Experimental results

## AgCl (cation vacancy contribution, from sigma times T, for Ag, 433 to 653 K)
Measured results
activation energy of ionic conduction: 0.99 eV

## LaF3 (293 to 353 K)
Measured results
activation energy of ionic conduction: 0.46 eV

## HSbP2O8(H2O)4 (protonic conduction, ion-exchanged material, for H)
Measured results
activation energy of ionic conduction: 0.2 eV

## CsCl (β, 523 to 753 K)
Measured results
activation energy of ionic conduction: 1.33 eV

## BaTiO3 (perovskite, extrinsic, oxygen vacancies from acceptors, for O)
Measured results
activation energy of ionic conduction: 1.1 eV

## LiI (approximate value, for Li)
Measured results
activation energy of ionic conduction: 0.45 eV

## TlI (above the 163 C transition, 436 to 673 K)
Measured results
activation energy of ionic conduction: 0.63 eV

## Bi0.94K0.06F2.88 (for F)
Measured results
activation energy of ionic conduction: 0.32 eV

## Th0.97Ca0.03O1.97 (ceramic, fluorite, total conductivity in air, above 1100 C, for O)
Measured results
activation energy of ionic conduction: 1.06 eV

## ThO2 (Fm-3m, fluorite, extrinsic, doped with 0.1 mol% Pr, from fit of conductivity without 1/T prefactor, for O)
Measured results
activation energy of ionic conduction: 0.92 eV

## RbAg4I5 (P4132, for Ag)
Measured results
activation energy of ionic conduction: 0.07 eV

## Li3OCl (for Li)
Measured results
activation energy of ionic conduction: 0.26 eV

## NaPS3 (amorphous, glass, dc conductivity, for Na)
Measured results
activation energy of ionic conduction: 0.54 eV

## LiI (pure, for Li)
Measured results
activation energy of ionic conduction: 0.43 eV

## SrWO4 (I41/a, scheelite, for O)
Measured results
activation energy of ionic conduction: 0.4 eV

## LiNb0.5Ta0.5O3 (in air, from fit of conductivity times T, for Li, 673 to 973 K)
Measured results
activation energy of ionic conduction: 1.33 eV

## La0.9Sr0.1Ga0.8Mg0.2O3 (ceramic, high-temperature range, oxygen-deficient, O3-delta, for O)
Measured results
activation energy of ionic conduction: 0.74 eV

## Nd2GeO5 (high-temperature region, above bend at 950 K, for O)
Measured results
activation energy of ionic conduction: 1.5 eV

## NaBr (intrinsic, high-temperature range, 873 to 1003 K)
Measured results
activation energy of ionic conduction: 1.6675 eV

## Cu2HgI4 (polycrystal, α, for Cu, 345 to 410 K)
Measured results
activation energy of ionic conduction: 0.11 eV

## AgI (α, for Ag, 419 to 828 K)
Measured results
activation energy of ionic conduction: 0.05 eV

## RbCl (intrinsic, high-temperature region, for Rb)
Measured results
activation energy of ionic conduction: 2.12 eV

## LiF (from fit of sigma, not sigma T, 993 to 1115 K)
Measured results
activation energy of ionic conduction: 2.2 eV

## Li0.34La0.51TiO2.94 (perovskite, for Li)
Measured results
activation energy of ionic conduction: 0.4 eV